Reported measurements

As measured, Th2Al (tetragonal) is found to have a unit cell of a = 7.62 Å, c = 5.86 Å.
As measured, PbTaS3 (tetragonal) is found to have a unit cell of a = 4.08 Å, c = 11.97 Å.
CeFe2Co2Sb12 (Im-3, polycrystal, 6.5e+20 carriers per cm³, filled skutterudite, nominal Ce content, 298 K) was studied experimentally, and its unit cell equals a = 9.091 Å.
EuSO4 (orthorhombic) was studied experimentally, and its unit cell equals a = 8.36 Å, b = 5.32 Å, c = 6.83 Å.
Sr4Dy6(SiO4)6(OH)2 (P63/m, apatite) was studied experimentally, and its unit cell equals a = 9.43 Å, c = 6.92 Å.
KOsO3N (I41/a, H0_4 type) was studied experimentally, and its unit cell equals a = 5.66 Å, c = 13.11 Å.
Au0.16Cu0.718Ge0.122 (P63/mmc, powder, hcp ζ, quenched from 400 °C, 303 K) was studied experimentally, and its unit cell equals a = 2.647 Å, c = 4.327 Å.
As measured, Pr (P63/mmc, hcp (A3), 293 K) is found to have a unit cell of a = 3.657 Å.
As measured, PtTe2 (P-3m1, CdI2 type) is found to have a unit cell of a = 4.02 Å.
As measured, TbMnO3 (orthorhombic perovskite (GdFeO3 type)) is found to have a unit cell of a = 5.297 Å, b = 5.831 Å, c = 7.403 Å.
As measured, PrN (Fm-3m, NaCl type, structure type probable) is found to have a unit cell of a = 5.16 Å.
As measured, GeTe (rhombohedral) is found to have a unit cell of c = 10.67 Å.
As measured, DyCu2Si2 (I4/mmm, powder, ThCr2Si2 type, 300 K) is found to have a unit cell of a = 3.965 Å, c = 9.962 Å.
Be (Im-3m, β, bcc, 1518 K) was studied experimentally, and its unit cell equals a = 2.546 Å.
CaAl2SiO6 (P-3, yoshiokaite) was studied experimentally, and its unit cell equals a = 9.927 Å, c = 8.22 Å.
As measured, Tl0.75Pb0.25Sr2Y0.5Ca0.5Cu2O7 is found to have a unit cell of a = 3.814 Å, c = 12.066 Å.